Reported measurements

composition	unit cell (measured)
FeSn (P6/mmm, β, CoSn type (B35))	a = 5.3 Å, c = 4.45 Å
CaLa0.5Y0.5MnTiO6 (distorted perovskite, pseudocell referred to perovskite subcell, a = c, 298 K)	a = 3.87 Å, b = 3.82 Å, c = 3.87 Å